According to lab measurements, AgSbTe2 (Fm-3m, NaCl type, cubic, disordered cations, 298 K) has a unit cell of a = 6.078 Å.

In the laboratory, TlBa2CuO5 (Tl-1201, nominal formula, not superconducting above 4.2 K) shows a unit cell of a = 3.869 Å, c = 9.694 Å.

According to lab measurements, Mn2Ga (I4/mmm, polycrystal, D0_22) has a unit cell of a = 3.905 Å, c = 7.193 Å.

According to lab measurements, HoCr3S6 (orthorhombic) has a unit cell of c = 10.51 Å.

According to lab measurements, Cu2Ge0.5Sn0.5Se3 (F-43m, sphalerite) has a unit cell of a = 5.61 Å.

According to lab measurements, Zn2(SeO3)Cl2 (α, orthorhombic) has a unit cell of a = 10.251 Å, b = 15.223 Å, c = 7.666 Å.

According to lab measurements, Si (Fd-3m, diamond, under vacuum, float-zone, dislocation-free, 298 K) has a unit cell of a = 5.431 Å.

According to lab measurements, CoB (FeB type) has a unit cell of a = 3.956 Å, b = 5.253 Å, c = 3.043 Å.

According to lab measurements, Ca2B6O11(H2O)5 (colemanite) has a unit cell of a = 8.74 Å, b = 11.26 Å, c = 6.1 Å.

In the laboratory, LuAsO4 (I41/amd, zircon) shows a unit cell of a = 6.952 Å, c = 6.23 Å.

In the laboratory, RuO2 (P42/mnm, rutile) shows a unit cell of a = 4.492 Å, c = 3.107 Å.

In the laboratory, UO2Cl2(H2O)3 (powder) shows a unit cell of a = 12.738 Å, b = 10.495 Å, c = 5.547 Å.

In the laboratory, TiNi (cubic) shows a unit cell of a = 2.996 Å.

In the laboratory, Al63.6Cu24.5Fe11.9 (pentagonal quasicrystal, period along fivefold axis, annealed at 710 C) shows a unit cell of c = 52.31 Å.

In the laboratory, Fe5O(OH)9 (orthorhombic) shows a unit cell of a = 5.305 Å, b = 3.16 Å, c = 7.834 Å.

According to lab measurements, V3Si (Pm-3n, Cr3Si type, annealed) has a unit cell of a = 4.726 Å.